Reported measurements

In the laboratory, NaClO4 (between phases I and II, 323 K) shows a transition pressure of 2.1869 GPa. In the laboratory, As2O3 (claudetite II, doubled cell, second-order, to sixfold unit cell, He medium) shows a transition pressure of 6 GPa. In the laboratory, NpBi (Fm-3m, NaCl type, to body-centred tetragonal) shows a transition pressure of 8.5 GPa. According to lab measurements, C60 (simple cubic, to dimerized C60 (C120), approximate onset, 298 K) has a transition pressure of 3.2 GPa. In the laboratory, S (bco, to beta-Po structure) shows a transition pressure of 162 GPa. In the laboratory, AgF (Fm-3m, NaCl type, to CsCl type (coordination 6 to 8)) shows a transition pressure of 2.7 GPa. In the laboratory, InP (ZnS type, to NaCl or NiAs type (coordination 4 to 6)) shows a transition pressure of 11.6 GPa. According to lab measurements, Tm (P63/mmc, hcp, to Sm-type) has a transition pressure of 17 GPa. In the laboratory, HfO2 (P21/c, monoclinic (baddeleyite), to orthorhombic I, approximate, 298 K) shows a transition pressure of 5 GPa. In the laboratory, SnBr4 (to amorphous, approximate) shows a transition pressure of 12 GPa. In the laboratory, NdSb (Fm-3m, NaCl type, to tP2-MnHg type, 298 K) shows a transition pressure of 15 GPa. According to lab measurements, Li (Im-3m, bcc, to fcc, approximate, 180 K) has a transition pressure of 7 GPa. According to lab measurements, ZnO (P63mc, wurtzite, to rocksalt, approximate, 300 K) has a transition pressure of 9 GPa. According to lab measurements, CaF2 (Fm-3m, fluorite, to PbCl2 type) has a transition pressure of 10 GPa. According to lab measurements, Mg0.91Fe0.09SiO3 (perovskite, to post-perovskite, onset of two-phase region, 2500 K) has a transition pressure of 111 GPa. In the laboratory, CdAl2S4 (I-4, defect chalcopyrite, to disordered NaCl-type structure, from vanishing of Raman spectrum) shows a transition pressure of 13.5 GPa. According to lab measurements, H2O (ice VII, to ice X (bcc, symmetric hydrogen bonds), approximate) has a transition pressure of 60 GPa. In the laboratory, PrAs (Fm-3m, NaCl type, to distorted CsCl type) shows a transition pressure of 27 GPa. According to lab measurements, Bi (III, to high-pressure phase labelled IV, from resistance change) has a transition pressure of 7.7 GPa. In the laboratory, Te (β-Po type, to bcc) shows a transition pressure of 27 GPa. In the laboratory, Ba (Ba-IV, to Ba-V (hcp), 298 K) shows a transition pressure of 46 GPa. According to lab measurements, MnO (Fm-3m, powder, B1, to distorted B1 structure, on compression, no pressure medium, 298 K) has a transition pressure of 40 GPa. According to lab measurements, BiFeO3 (Pnma, to a non-cubic high-pressure phase, 298 K) has a transition pressure of 38 GPa. In the laboratory, Si (I41/amd, Si-II, β-Sn type, to Si-XI (Imma)) shows a transition pressure of 13.2 GPa. According to lab measurements, Tb (to hR9) has a transition pressure of 3 GPa. According to lab measurements, Te (hexagonal, to monoclinic) has a transition pressure of 4 GPa. In the laboratory, Co2SiO4 (olivine, to spinel structure, 973 K) shows a transition pressure of 7 GPa. According to lab measurements, Ba (I, to Ba II, 298 K) has a transition pressure of 5.6273 GPa. According to lab measurements, GaAs (semiconductor to metal, 298 K) has a transition pressure of 18.3 GPa. According to lab measurements, NaClO3 (II, to III, 343 K) has a transition pressure of 3.24 GPa. In the laboratory, FeO (powder, cubic wüstite, to rhombohedral structure, slightly iron-deficient sample, 298 K) shows a transition pressure of 12 GPa. In the laboratory, Ca (Fm-3m, cF4, Cu type (fcc), to cI2, W type (bcc), 298 K) shows a transition pressure of 20 GPa.